Rb2O by measurement -> melting point 477 °C
H2SeO4(H2O)2 (incongruent) by measurement -> melting point -24 °C
Cu4Ge3Se5 (cubic, congruent) by measurement -> melting point 615 °C
GaAs (under dissociation pressure, 0.89 atm) by measurement -> melting point 1238 °C